Reported measurements

| formula | reflectance [%], experimental |
|---|---|
| UO2 (at 647 nm, 3000 K) | 15.6 |
| Ag (at 406 nm) | 81.9 |
| As (R-3m, at 580 nm, native arsenic, A7 rhombohedral, R2, higher of two polarised values) | 52.8 |
| FeAsS (P21/c, arsenopyrite, green light, least principal value) | 47.02 |
| Al (film, at 600 nm, freshly evaporated opaque coating) | 89 |
| Sn (film, at 140.9 nm, evaporated on glass, near-normal incidence, 298 K) | 39.7 |
| Cu3SbSe4 (I-42m, at 580 nm, permingeatite, R1, polished section of natural mineral) | 25 |
| HgTe (at 586 nm, coloradoite, natural mineral, mean of many grains) | 38.6 |
| Au (film, at 633 nm, vacuum vapor deposited coating) | 95 |
| CuNiSbS3 (P212121, at 700 nm, lapieite, R2, polished section) | 39.5 |
| FeAsS (P21/c, at 400 nm, arsenopyrite, R1, polarised, polished section) | 49.9 |
| Rh (film, at 550 nm, freshly deposited film, 298 K) | 78.3 |
| Cu2FeSnS4 (at 540 nm, stannite, minimum) | 27 |
| CoFe (wairauite, polished ore mineral, visible light, rounded) | 54 |
| MoS2 (P63/mmc, molybdenite, green light, in the basal plane) | 36 |
| Al2O3 (ceramic, at 1e+06 nm, at 300 GHz, partly sample-dependent) | 27 |